Laboratory data

## Al2O3 (ceramic, 99.9% pure sintered body)
Experimental results
density: 3.9 g/cm³

## Nd2(SO4)3(H2O)5 (C2/c)
Experimental results
density: 3.309 g/cm³

## Ge (given as specific gravity, 293 K)
Experimental results
density: 5.32 g/cm³

## Al2O3 (γ)
Experimental results
density: 3.4 g/cm³

## Mg3Si4O10(OH)2 (C2/c, talc, 2M1, 298 K)
Experimental results
density: 2.784 g/cm³

## Pb6Sb14S27 (zinkenite, X-ray density from cell)
Experimental results
density: 5.35 g/cm³

## NaAlSiO4 (P63, nepheline)
Experimental results
density: 2.6 g/cm³

## FeAl2O4 (cubic, theoretical density)
Experimental results
density: 4.35 g/cm³

## Ni(NH3)6Cl2 (298 K)
Experimental results
density: 1.468 g/cm³

## IrAsSb (P21/c, arsenopyrite, 298 K)
Experimental results
density: 11.04 g/cm³

## BaAl12O19 (P63/mmc, β-alumina)
Experimental results
density: 3.69 g/cm³

## NpCl4
Experimental results
density: 4.95 g/cm³